Laboratory data

Mg (in the basal plane) by measurement -> shear modulus 16.76 GPa
Ba (Im-3m, bcc) by measurement -> shear modulus 4.9 GPa
Er (298 K) by measurement -> shear modulus 30 GPa
Ni3Al (Pm-3m, L1_2) by measurement -> shear modulus 77.8 GPa
MgO (derived from single-crystal compliances, along [111], 298 K) by measurement -> shear modulus 113.8 GPa
Zn (P63/mmc, polycrystal, hcp) by measurement -> shear modulus 39.5 GPa
Fe3Al2Si3O12 (garnet, 298 K) by measurement -> shear modulus 98 GPa
Sb (R-3m, α-As type) by measurement -> shear modulus 20.6 GPa
Al by measurement -> shear modulus 24.2 GPa
Ag (torsion modulus, rod axis along given direction, along [100]) by measurement -> shear modulus 43.64 GPa
Al2Si2O5(OH)4 (kaolinite) by measurement -> shear modulus 19.7 GPa
ScAlO3 (perovskite, isotropic aggregate value) by measurement -> shear modulus 140 GPa
Ge (isotropic-solid value) by measurement -> shear modulus 56.4 GPa
Co2SiO4 (Pnma, olivine, isotropic average, 298 K) by measurement -> shear modulus 62 GPa
Zn (polycrystal) by measurement -> shear modulus 41.2 GPa
Ba6Yb2Al4O15 (ceramic, about 95% dense ceramic, 298 K) by measurement -> shear modulus 50.4 GPa
Zn (polycrystal, cast block, average over directions) by measurement -> shear modulus 38 GPa
Si3N4 (ceramic, hot-pressed) by measurement -> shear modulus 120 GPa
Si (along [111]) by measurement -> shear modulus 57.5 GPa
Gd (P63/mmc, hcp) by measurement -> shear modulus 22.36 GPa
Pd (polycrystal, coarse-grained, 298 K) by measurement -> shear modulus 47.5 GPa
MgAl2O4 (Fd-3m, spinel, 298 K) by measurement -> shear modulus 108.3 GPa
SiO2 (amorphous, silica glass) by measurement -> shear modulus 30.5 GPa
Ge28Sb12Se60 (amorphous) by measurement -> shear modulus 8.413 GPa